{"formula": "Sn (white)", "source": "lab-measured", "melting point [°C]": 227.3}
{"formula": "Na2SiO3", "source": "lab-measured", "melting point [°C]": 1080}
{"formula": "Yb2Sn2Se7 (incongruent)", "source": "lab-measured", "melting point [°C]": 850}
{"formula": "SnTe", "source": "lab-measured", "melting point [°C]": 806}
{"formula": "Ta2Be17", "source": "lab-measured", "melting point [°C]": 1985}
{"formula": "AsF5", "source": "lab-measured", "melting point [°C]": -79.8}
{"formula": "TiCd (P4/nmm, γTiCu type, incongruent, peritectic)", "source": "lab-measured", "melting point [°C]": 620}
{"formula": "VSi2", "source": "lab-measured", "melting point [°C]": 1700}